Values from experiment

H2 (solid, parahydrogen, triple point at own vapour pressure) by measurement -> melting point -259.35 °C
PuF3 by measurement -> melting point 1425 °C
ClFO3 (solid, triple point) by measurement -> melting point -147.7 °C
K2SmCl5 (incongruent) by measurement -> melting point 574 °C
LiBO2(H2O)8 (congruent melting of hydrate) by measurement -> melting point 47 °C
Cl2 (solid) by measurement -> melting point -104 °C
CrB by measurement -> melting point 2000 °C
LaTe2 (P4/nmm, Fe2As structure) by measurement -> melting point 1450 °C